Pd2MnSb (Sb site, for Sb, 100 K) was studied experimentally, and its hyperfine field equals 579 kOe.

Pr2Fe17N2.6 (6c site, for Fe, 85 K) was studied experimentally, and its hyperfine field equals 359 kOe.